The bandgap of V5Al8 is 0 eV, as it is metallic.

It takes approximately 6.2 eV to lift an electron across the bandgap of AlN.

Al2Lu has no bandgap: it is a metal.

The bandgap in AgAlS2 amounts to 3.13 eV.

The bandgap of CePd2Al3 is 0 eV, as it is metallic.

Cu9Al4 is metallic, so its bandgap is 0 eV.